Values from experiment

As measured, Si (donor, for Os) is found to have a defect level above the valence band of 0.3 eV.
As measured, GaAs (for Fe) is found to have a defect level above the valence band of 0.52 eV.
InP (F-43m, acceptor, for Zn) was studied experimentally, and its defect level above the valence band equals 0.046 eV.
As measured, InSb (F-43m, acceptor, for Mn) is found to have a defect level above the valence band of 0.0095 eV.
Si (donor, p-type, for Pt) was studied experimentally, and its defect level above the valence band equals 0.35 eV.
Si (0/+, interstitial Cu, for Cu-B pair) was studied experimentally, and its defect level above the valence band equals 0.22 eV.
GaAs (single acceptor (0/-), for Cr) was studied experimentally, and its defect level above the valence band equals 0.81 eV.
As measured, SiC (acceptor, one of two levels of double acceptor, simplified analysis, for Be, Hall) is found to have a defect level above the valence band of 0.6 eV.